Measured properties

compound, source, Schottky barrier for electrons [eV]
"GaAs (n-type, highest reported value, with Bi, 300 K)", experimental, 0.9